Experiments find that Na2O (Fm-3m, antifluorite) has a cohesive energy of 210.8 kcal/mol.
Experiments find that Sr (atomisation enthalpy at 300 K, 300 K) has a cohesive energy of 39 kcal/mol.
Experiment gives Zn (enthalpy of atomisation at 298 K, 298 K) a cohesive energy of 31.2 kcal/mol.
Experiment gives Zr (atomization enthalpy at 298 K, 298 K) a cohesive energy of 145.5 kcal/mol.
Experiments find that CsBr has a cohesive energy of 139.7 kcal/mol.
Experiments find that Tl (atomisation enthalpy at 298 K, 298 K) has a cohesive energy of 43 kcal/mol.
Experiments find that Au (sublimation enthalpy at 25 °C, 298 K) has a cohesive energy of 90.5 kcal/mol.
Experiment gives MoC0.49 (Mo2C, 298 K) a cohesive energy of 239 kcal/mol.
Experiments find that Sr (heat of sublimation to free atoms, 298 K) has a cohesive energy of 39.2 kcal/mol.
Experiment gives NaCl (experimental atomization energy per formula unit) a cohesive energy of 153.2 kcal/mol.
Experiments find that ZnBr2 has a cohesive energy of 162.6 kcal/mol.
Experiments find that Ba (298 K) has a cohesive energy of 42 kcal/mol.
Experiments find that Nb (heat of vaporisation from high-temperature evaporation) has a cohesive energy of 171.2 kcal/mol.
Experiment gives Pb (standard enthalpy of atomization at 298 K, 298 K) a cohesive energy of 46.34 kcal/mol.
Experiment gives Au (enthalpy of atomization at 298 K, 298 K) a cohesive energy of 88 kcal/mol.
Experiment gives Ni a cohesive energy of 102.3 kcal/mol.